composition & method & pressure derivative of the bulk modulus \\
\hline
C70 (R-3m, rhombohedral (rh), 343 K) & experiment & 13.7 \\
GaAs (isothermal, 298 K) & experiment & 4.67 \\